Measured properties

compound & method & thermal conductivity [W/(m K)] \\
\hline
Au (highest-purity specimen, 100 K) & experiment & 345 \\
Rh (600 K) & experiment & 136 \\
NbC0.99 (Fm-3m, B1) & experiment & 14.2 \\
C (amorphous, vitreous (glassy) carbon, heat-treated to 3000 C, density 1.42 g/cm3 with closed nanopores, 298 K) & experiment & 6.3 \\
Sb (film) & experiment & 13 \\
KCl (sylvine, 273 K) & experiment & 6.95 \\
Cu (300 K) & experiment & 401 \\
Bi (undoped, along a, 300 K) & experiment & 10 \\
C (P63/mmc, graphite, pseudo-crystal pyrolytic graphite, in the basal plane) & experiment & 2000 \\
La2Mo2O9 (573 K) & experiment & 0.7 \\
Pb (fcc, 293 K) & experiment & 34.7 \\
Cu0.656Zn0.344 (100 K) & experiment & 59 \\
Te (trigonal, in the basal plane, 373 K) & experiment & 1.73 \\
GdB6 (Pm-3m, CaB6 type) & experiment & 47.7 \\
Cu0.581Ni0.419 (composition converted from weight %, 173.15 K) & experiment & 20.9 \\
NaCl (grown from melt, 83 K) & experiment & 33.8 \\
Zr0.5Hf0.5CoSb0.8Sn0.2 (F-43m, half-Heusler, total, p-type, arc-melted alloy, 300 K) & experiment & 4.1 \\
In (194 K) & experiment & 100 \\
Fe (293 K) & experiment & 81.1 \\
SiC (ceramic, alpha, sintered, 473 K) & experiment & 67 \\
Si0.7Ge0.3 (film, n-type, PECVD, polycrystalline, annealed at 650 C) & experiment & 5 \\
Al2O3 (sapphire, 1000 K) & experiment & 10.5 \\
Mo (273 to 373 K) & experiment & 142.26 \\
TiC (film, CVD coating on cemented carbide) & experiment & 33.5 \\
BeO (ceramic, 1273 K) & experiment & 21 \\
MgAl2O4 (Fd-3m, spinel, 422 K) & experiment & 9.52 \\
C (Fd-3m, diamond, 300 K) & experiment & 2320 \\
CePO4 (ceramic, monazite, 773 K) & experiment & 1.81 \\
BeO (packaging-grade ceramic, 298 K) & experiment & 240 \\
Pd0.403Ag0.597 (293 K) & experiment & 46 \\
Si (500 K) & experiment & 76.2 \\
NaCl (rock salt, sample pressed at 8000 atm, 273 K) & experiment & 6.3 \\